[experimental] Cu(NO3)2(H2O)3: melting point = 387.15 K
[experimental] Cd (hcp): melting point = 593.9 K
[experimental] BiF3: melting point = 1033 K
[experimental] BiBr3: melting point = 492.2 K
[experimental] V3Ge: melting point = 2193 K
[experimental] N2H4 (solid): melting point = 274.69 K
[experimental] Mn (delta): melting point = 1519 K
[experimental] YB4 (P4/mbm, UB4 type, congruent): melting point = 3073 K